ZrBe13 has a band gap of 0 eV. It is a metal. Zr3Tl has a band gap of 0 eV. It is a metal.